According to lab measurements, Ag3AuSe2 (I4132, at 540 nm, fischesserite) has a reflectance of 29.7 %.
In the laboratory, NiSb (P63/mmc, at 400 nm, breithauptite, R1 of anisotropic section) shows a reflectance of 47.8 %.
According to lab measurements, Tl2Cu3FeSe4 (at 580 nm, bukovite, R2, higher of two polarisations) has a reflectance of 28.2 %.
According to lab measurements, Hg2Cl2 (at 63000 nm, residual-ray band) has a reflectance of 4.5 %.
According to lab measurements, PbS (at 619.9 nm) has a reflectance of 43 %.
According to lab measurements, Al (film, at 8000 nm, evaporated) has a reflectance of 98 %.
In the laboratory, Ag2ZnSnS4 (at 580 nm, pirquitasite, R2, natural Fe-bearing grain) shows a reflectance of 22.7 %.
In the laboratory, NiTe2 (at 546 nm, melonite, in the basal plane) shows a reflectance of 60.6 %.